Measured properties

[lab-measured] B4C: hardness = 2750 kgf/mm²
[lab-measured] Si (Fd-3m, diamond): hardness = 1370 kgf/mm²
[lab-measured] HfN (film, hard coating): hardness = 3200 kgf/mm²
[lab-measured] SiC: hardness = 2500 kgf/mm²